Laboratory data

Experiment gives MgO (Mg 2p, cleaned surface, for Mg) a core-level binding energy of 49 eV.
Experiments find that Ca (2s, relative to Fermi level, for Ca) has a core-level binding energy of 438.7 eV.
Experiment gives BiFe0.99Zn0.01O3 (R3c, film, distorted perovskite R3c, 2p3/2, fitted Fe2+ component, annealed in O2, for Fe) a core-level binding energy of 709.35 eV.
Experiment gives Cr (3p1/2, relative to Fermi level, for Cr) a core-level binding energy of 42.2 eV.
Experiment gives Li2CO3 (C 1s, for C) a core-level binding energy of 290.1 eV.
Experiments find that TiO2 (film, 2p3/2, component in anodic oxide coating on Ti-Ag, for Ti) has a core-level binding energy of 458.4 eV.
Experiments find that Mo (2s, for Mo) has a core-level binding energy of 2867.2 eV.
Experiment gives LiF (film, 1s, component of mixed surface layer on Li, LiAsF6 electrolyte, for Li) a core-level binding energy of 56.7 eV.
Experiments find that InF3(H2O)3 (F 1s, for F) has a core-level binding energy of 685.5 eV.
Experiments find that LiNbO3 (V5+ dopant in V-doped LiNbO3, for V) has a core-level binding energy of 517.1 eV.
Experiment gives Re (4d3/2, for Re) a core-level binding energy of 274 eV.
Experiments find that W (4p1/2, for W) has a core-level binding energy of 490.8 eV.